compound, source, bulk modulus [GPa]
"Al2O3 (R-3c, corundum, adiabatic)", measured, 254
"CaCO3 (R-3c, calcite, 300 K)", measured, 73.1
"Au (polycrystal, annealed, commercial purity)", measured, 171
"Mg1.82Fe0.18SiO4 (Fd-3m, ringwoodite, adiabatic, anhydrous, aggregate average)", measured, 188
"CO2 (Pa-3, low-temperature limit)", measured, 7.58
Mg2SiO4 (forsterite), measured, 128
"KH2PO4 (tetragonal, Reuss value from single-crystal elastic constants, 293 K)", measured, 26.7
"Si (Fd-3m, powder, Si136 clathrate, guest-free, third-order Birch-Murnaghan fit, 298 K)", measured, 90